formula	refractive index (experimental)
Ca1.985Fe0.89Mn0.015Al2.165Ti0.005Si2.955O12(OH) (at 589 nm, epidote, natural, greatest principal value)	1.8
CuSO4(H2O)5 (at 589 nm, chalcanthite, least principal value)	1.5